By experiment, one obtains for NaBSi2O5(OH)2 (searlesite) a unit cell of c = 4.905 Å.
By experiment, one obtains for KBO2 (R-3c) a unit cell of a = 12.77 Å, c = 7.35 Å.
Measurements on IrF6 (powder, cubic) yield a unit cell of a = 6.23 Å.
Measurements on BaZn(TeO3)Cl2 (orthorhombic) yield a unit cell of a = 12.345 Å, b = 5.646 Å, c = 19.186 Å.
By experiment, one obtains for BaAg0.3Al3.7 (I4/mmm, CaZn2Al2 type) a unit cell of a = 4.528 Å, c = 11.453 Å.
Measurements on Al(OH)3 (gibbsite) yield a unit cell of a = 8.641 Å, b = 5.07 Å, c = 9.72 Å.
Measurements on Na6CO3(SO4)2 (burkeite) yield a unit cell of a = 21.15 Å, b = 27.63 Å, c = 5.16 Å.
By experiment, one obtains for TbRu2Ge2 (I4/mmm, CeAl2Ga2 type) a unit cell of a = 4.221 Å, c = 9.879 Å.
Measurements on Na6.39Ca3.61(SO4)6Cl1.61 (P63, apatite) yield a unit cell of a = 9.542 Å, c = 6.843 Å.
By experiment, one obtains for Sn3Pb6Sb3FeS16 (potosiite, triclinic cell) a unit cell of a = 6.19 Å, b = 3.69 Å, c = 17.21 Å.
Measurements on CsSb (orthorhombic) yield a unit cell of a = 7.57 Å, b = 7.34 Å, c = 13.27 Å.
By experiment, one obtains for BaTh2Fe4As4(N0.7O0.3)2 (I4/mmm, 12442 type) a unit cell of a = 3.989 Å, c = 29.853 Å.
Measurements on NbC0.98 (Fm-3m, powder, B1) yield a unit cell of a = 4.471 Å.
Measurements on TiCl3 (α, hexagonal axes of rhombohedral cell) yield a unit cell of a = 6.122 Å, c = 17.5 Å.
Measurements on Co (Fm-3m, polycrystal, fcc, foil, fitted with fcc model) yield a unit cell of a = 3.534 Å.
Measurements on Ba2Zn3F10 yield a unit cell of a = 18.78 Å, b = 6.07 Å, c = 7.91 Å.